Experiment gives NdTe (298 K) a heat capacity of 12 cal/(mol K).
Experiment gives UO3 (β, orthorhombic, 298 K) a heat capacity of 19 cal/(mol K).
Experiment gives CuS (298 K) a heat capacity of 12 cal/(mol K).
Experiments find that U (mean over range, 273 to 371 K) has a heat capacity of 6.7 cal/(mol K).
Experiment gives Ce (SOL-C, 298 K) a heat capacity of 6.4 cal/(mol K).
Experiments find that Ce (β, 298.15 K) has a heat capacity of 6.4 cal/(mol K).
Experiment gives Nd2S3 (298 K) a heat capacity of 29 cal/(mol K).
Experiment gives Sr2SiO4 (298 K) a heat capacity of 32 cal/(mol K).
Experiment gives Bi2S3 (284 to 372 K) a heat capacity of 30 cal/(mol K).
Experiment gives Ni(NO3)2(H2O)6 (mean over a 4 K interval, 290 K) a heat capacity of 121 cal/(mol K).
Experiment gives Na (mean between 0 and 100 C, 273 to 373 K) a heat capacity of 7.1 cal/(mol K).
Experiment gives C (diamond, 298.15 K) a heat capacity of 1.4 cal/(mol K).